Reported measurements

composition & method & shear modulus [GPa] \\
\hline
SrF2 (Fm-3m, fluorite, Hill average of single-crystal constants, 298 K) & experiment & 34.95 \\